Experimental results

[experimental] CuSbS2 (wolfsbergite): unit cell = a = 6.02 Å, b = 3.792 Å, c = 14.485 Å
[experimental] CdSb (orthorhombic): unit cell = a = 6.471 Å, b = 8.253 Å, c = 8.526 Å
[experimental] Ba2Fe0.9Ga0.1MoO6 (polycrystal, double perovskite): unit cell = a = 8.056 Å
[experimental] AlAsO4 (tetragonal, doubled c cell, prepared at 9 GPa and about 900 C): unit cell = a = 4.359 Å, c = 5.637 Å
[experimental] Ag0.81Ce3SnS7 (hexagonal, 298 K): unit cell = a = 10.3 Å, c = 6.002 Å
[experimental] KFe(SO4)2(H2O) (krausite): unit cell = a = 7.91 Å, b = 5.15 Å, c = 8.99 Å
[experimental] TiAs2 (TiAs2 type): unit cell = a = 13.22 Å
[experimental] Al2Si2O5(OH)4 (dickite, 298 K): unit cell = a = 5.15 Å, b = 8.94 Å, c = 14.424 Å
[experimental] ZrB12 (Fm-3m, D2_f (UB12 type)): unit cell = a = 7.388 Å
[experimental] RhSn2 (I4/mcm, C16, above 500 C form): unit cell = a = 6.4 Å, c = 5.64 Å
[experimental] (NH4)2TeCl6 (Fm-3m, K2PtCl6 type): unit cell = a = 10.2 Å
[experimental] Pb2Cu(PO4)(CrO4)(OH) (vauquelinite): unit cell = a = 13.68 Å, b = 5.83 Å, c = 9.53 Å
[experimental] MoNi3 (TiCu3 type, orthorhombic): unit cell = a = 5.06 Å
[experimental] TmSe0.32Te0.68: unit cell = a = 6.2 Å
[experimental] AlSb (300 K): unit cell = a = 6.138 Å
[experimental] CuAlInO4 (powder, hexagonal layered): unit cell = a = 3.312 Å, c = 24.34 Å